Laboratory data

| compound | saturation moment per atom [μB], experimental |
|---|---|
| Ni2Mn1.36In0.64 (at 5 T, martensitic state, 5 K) | 0.952 |